Experimental results

Sm(Fe0.8Co0.2)12 (I4/mmm, film, ThMn12 type, epitaxial film) was studied experimentally, and its Curie temperature equals 859 K.
As measured, NdN is found to have a Curie temperature of 27 K.
Co(ReO4)2 was studied experimentally, and its Curie temperature equals 4.7 K.
Mn0.5Li0.5Fe2O3.5F0.5 (approximate) was studied experimentally, and its Curie temperature equals 703 K.
Tb (ferro- or ferrimagnetic to antiferromagnetic transition on heating) was studied experimentally, and its Curie temperature equals 220 K.
Dy was studied experimentally, and its Curie temperature equals 90 K.
As measured, PrFe2 (Fd-3m, MgCu2 type) is found to have a Curie temperature of 500 K.
As measured, Gd (P63/mmc, hcp) is found to have a Curie temperature of 290 K.